TlBr (Pm-3m, CsCl structure, indirect X6+ x R6- exciton, 1s, 4.2 K) by measurement -> exciton binding energy 19 meV
InAs (approximate) by measurement -> exciton binding energy 1 meV
GaN by measurement -> exciton binding energy 27 meV